Laboratory data

According to lab measurements, SnI2 has a unit cell of a = 14.17 Å, b = 4.535 Å, c = 10.87 Å.

In the laboratory, CsSmGeSe4 (orthorhombic) shows a unit cell of a = 6.707 Å, b = 7.067 Å, c = 18.334 Å.

In the laboratory, SrLi0.5Re0.5O3 (perovskite, pseudocubic subcell, cube root of volume per formula unit) shows a unit cell of a = 3.935 Å.

According to lab measurements, Fe7Si8O22(OH)2 (grunerite) has a unit cell of a = 9.6 Å, b = 18.3 Å, c = 5.3 Å.